When Zr (isothermal) is measured, the bulk modulus is 104 GPa.
Researchers measured NaCl (Fm-3m, NaCl-structure, 300 K) and found that its bulk modulus is 23.84 GPa.
When NH4Al(SO4)2(H2O)12 (adiabatic, from single-crystal constants, 298 K) is measured, the bulk modulus is 15.67 GPa.
When MgO is measured, the bulk modulus is 160 GPa.